Laboratory data

| compound | Young's modulus [GPa], experimental |
|---|---|
| Cu0.706Zn0.294 (293 K) | 110 |